Reported measurements

compound	Young's modulus (measured) [GPa]
Cr (whisker)	240
Pt (fcc)	170.6
ZnO (1/s11 at constant field, perpendicular to poling axis, along a)	127
Au (cast)	74.14
Al2O3 (ceramic, 99.7% dense, 10.2 um grains)	396
Cr (bulk, approximate value)	300
Al2O3 (specific gravity 3.8, not fully dense, 293 K)	345
Cr0.49Al0.51N (film, 298 K)	425
C (polycrystal, diamond, synthetic)	925
Cu (polycrystal, wire)	117.2
SiO2 (amorphous, fully densified silica glass)	106
YBa2Cu3O7 (nominal oxygen content)	116
Ti50Cu50 (amorphous)	100
Pb (approximate, depends on sample preparation)	16
Si (amorphous, film, sputtered)	108
Si3N4 (amorphous, film)	325